## Cu0.706Zn0.294 (298 K)
Experimental results
shear modulus: 37 GPa

## Th
Experimental results
shear modulus: 27.8 GPa

## Dy (hcp)
Experimental results
shear modulus: 25.4 GPa

## MgCd3 (P63/mmc, Voigt average from measured stiffnesses)
Experimental results
shear modulus: 11 GPa

## Mn
Experimental results
shear modulus: 76 GPa

## Ce (Fm-3m, γ (fcc))
Experimental results
shear modulus: 12.1 GPa

## Cu0.902Zn0.098 (α (fcc), 90-10 brass by weight, annealed, 293 K)
Experimental results
shear modulus: 46.5 GPa

## MgO (ceramic, dense, grain size 1-3 um, 298 K)
Experimental results
shear modulus: 130 GPa

## Mo (1143 K)
Experimental results
shear modulus: 106 GPa

## Al (polycrystal)
Experimental results
shear modulus: 26.46 GPa

## B2O3 (amorphous, 523 K)
Experimental results
shear modulus: 6.29 GPa

## Ca5Ga2Sb6
Experimental results
shear modulus: 23.5 GPa